GeSnS₃ (Eg = 2.23 eV) is a semiconductor. The bandgap of KInSn₂S₆ is 2.17 eV.